{"formula": "V2O5 (along c)", "source": "experimental", "electronic permittivity": 4.49}
{"formula": "ZnSnP2 (F-43m, disordered zincblende, 300 K)", "source": "experimental", "electronic permittivity": 8.3}